- CoCO3 (MgCO3 type, 298 K): standard entropy (lab-measured) 21.2 cal/(mol K)